[experimental] IrTe2: bulk modulus = 132 GPa
[experimental] Al (isothermal, 600 K): bulk modulus = 61 GPa
[experimental] Cd (P63/mmc, hcp): bulk modulus = 51 GPa
[experimental] NaAl(SO4)2(H2O)12 (alum, from single-crystal elastic constants, 298 K): bulk modulus = 26.4 GPa
[experimental] MgO (isothermal, isotropic average from single-crystal moduli, 1000 K): bulk modulus = 141.4 GPa
[experimental] I2 (pressure derivative assumed 5.2): bulk modulus = 13.6 GPa
[experimental] MgSiO3 (Pnma, bridgmanite, Birch-Murnaghan fit, K0' = 4.09): bulk modulus = 256.7 GPa
[experimental] InAs (cubic): bulk modulus = 58 GPa
[experimental] (NH3)K3C60 (powder, orthorhombic, single fit across Fmmm and high-pressure Fddd data to 3.9 GPa, 298 K): bulk modulus = 14 GPa
[experimental] C (diamond): bulk modulus = 433 GPa
[experimental] YbTe (298 K): bulk modulus = 46 GPa
[experimental] Fe2SiO4 (Pnma, fayalite, adiabatic, Hashin-Shtrikman average of single-crystal moduli, 500 K): bulk modulus = 132 GPa
[experimental] Al23O27N5 (Fd-3m, spinel): bulk modulus = 203 GPa
[experimental] CdTe: bulk modulus = 42 GPa
[experimental] KCl (Fm-3m, sylvite, adiabatic, 298 K): bulk modulus = 18.1 GPa
[experimental] Hg2Cl2 (tetragonal, adiabatic, Hill average of single-crystal constants, 298 K): bulk modulus = 20.94 GPa
[experimental] PbMoO4 (wulfenite, adiabatic, 298 K): bulk modulus = 72.4 GPa
[experimental] RbBr (Fm-3m, rocksalt, isothermal, from compiled compressibilities, 298 K): bulk modulus = 13 GPa
[experimental] Ca3.52Na0.48Al5.64Si6.36O24(CO3)0.88Cl0.12 (scapolite, isothermal, pressure derivative assumed 4): bulk modulus = 90 GPa
[experimental] CoSb3 (Im-3, skutterudite, 95% dense, 298 K): bulk modulus = 82 GPa
[experimental] SiC (β (cubic)): bulk modulus = 210 GPa
[experimental] Nb (bcc): bulk modulus = 180 GPa
[experimental] ZrC (initial value from lattice parameter compression, shock-based marker pressure scale): bulk modulus = 226 GPa
[experimental] ZnS (6-coordinate, high-pressure phase): bulk modulus = 103.6 GPa